Values from experiment

KMgF3 (Pm-3m, perovskite, Hill average of single-crystal constants, 298 K) | measured | longitudinal speed of sound 6.7 km/s
TlBr (Pm-3m, CsCl type, Hill average of single-crystal constants, 298 K) | measured | longitudinal speed of sound 2.1 km/s
CaO (isotropic average from elastic moduli, 300 K) | measured | longitudinal speed of sound 8.1 km/s
GaAs (298 K) | measured | longitudinal speed of sound 5.1 km/s
LiNbO3 (Y-cut, along Y) | measured | longitudinal speed of sound 6.9 km/s
NaF (along [100]) | measured | longitudinal speed of sound 5.6 km/s
Al2O3 (polycrystal, Lucalox, 298 K) | measured | longitudinal speed of sound 11 km/s
Na0.71Ca0.29Al1.29Si2.71O8 (plagioclase, along [011]) | measured | longitudinal speed of sound 6.3 km/s
V (cubic, along [110], 298 K) | measured | longitudinal speed of sound 6 km/s
Fe3O4 (Fd-3m, magnetite, along [001]) | measured | longitudinal speed of sound 7.3 km/s
Mg0.88Fe0.12SiO3 (orthopyroxene) | measured | longitudinal speed of sound 7.9 km/s
BaSO4 (barite) | measured | longitudinal speed of sound 4.3 km/s
KNa3Al4Si4O16 (nepheline, hexagonal, Hill average from measured single-crystal stiffnesses, 298 K) | measured | longitudinal speed of sound 6 km/s
Mg0.9Fe0.1SiO3 (bronzite) | measured | longitudinal speed of sound 7.6 km/s
CdF2 (Fm-3m, fluorite, Hill average of single-crystal constants, 295 K) | measured | longitudinal speed of sound 4.8 km/s
CsPbCl3 (Pm-3m, cubic perovskite, isotropic Hill average from single-crystal elastic constants, 323 K) | measured | longitudinal speed of sound 2.6 km/s